According to lab measurements, BP (at 514.5 nm, 298 K) has a refractive index of 3.26.